Q: What thermal conductivity has been measured for PuO2 (Fm-3m, fluorite, 1273 K)?
A: 2.11 W/(m K).

Task: give the experimental result for Al2O3 (polycrystal, 800 K).
Answer: thermal conductivity 10.4 W/(m K)

Task: give the experimental result for BeO (ceramic, unirradiated, 1073 K).
Answer: thermal conductivity 40 W/(m K)

Task: give the experimental result for Fe (373 K).
Answer: thermal conductivity 72.09 W/(m K)

Task: give the experimental result for Ta (600 K).
Answer: thermal conductivity 59 W/(m K)

Task: give the experimental result for Cu0.71Zn0.29 (70/30 brass by weight, 373 K).
Answer: thermal conductivity 126 W/(m K)

Q: What thermal conductivity has been measured for ThO2 (ceramic, cubic, 293 K)?
A: 10 W/(m K).

Q: What thermal conductivity has been measured for InAs (F-43m, 500 K)?
A: 15 W/(m K).

Q: What thermal conductivity has been measured for Tc (polycrystal, 800 K)?
A: 51 W/(m K).

Task: give the experimental result for Ni (300 K).
Answer: thermal conductivity 90.7 W/(m K)

Q: What thermal conductivity has been measured for CaCO3 (R-3c, calcite, 298 K)?
A: 2.99 W/(m K).

Q: What thermal conductivity has been measured for Ni (polycrystal, 293 K)?
A: 83.8 W/(m K).

Q: What thermal conductivity has been measured for MgO (periclase, 422 K)?
A: 33.7 W/(m K).

Task: give the experimental result for AlN (ceramic, sintered with 5 mass% Y2O3 at 1810 C, powder made with NH4F and H2, 3.31 g/cm3).
Answer: thermal conductivity 160 W/(m K)

Q: What thermal conductivity has been measured for ThO2 (sample density 9110 kg/m3, not fully dense, 400 K)?
A: 10.2 W/(m K).

Task: give the experimental result for MgO (periclase, 373 K).
Answer: thermal conductivity 50.2 W/(m K)